Values from experiment

[experimental] Al0.9785Zn0.0215 (polycrystal, for Zn, 613 to 893 K): activation energy of diffusion = 118 kJ/mol
[experimental] Pu (ε, chemical diffusion, 0.48-2.6 at% Ga, for Ga): activation energy of diffusion = 55 kJ/mol
[experimental] Te (for Sb, along c, 551 to 647 K): activation energy of diffusion = 147 kJ/mol
[experimental] Zr (polycrystal, for Zr, 1173 to 1473 K): activation energy of diffusion = 105 kJ/mol
[experimental] Zn (for Cu, in the basal plane, 611 to 688 K): activation energy of diffusion = 125 kJ/mol
[experimental] Ni75.9Al24.1 (Pm-3m, L1_2, for Ga): activation energy of diffusion = 363 kJ/mol
[experimental] Fe (Im-3m, bcc, paramagnetic state, for Fe): activation energy of diffusion = 240 kJ/mol
[experimental] Ti0.951Co0.049 (for Ti, 1073 to 1723 K): activation energy of diffusion = 163 kJ/mol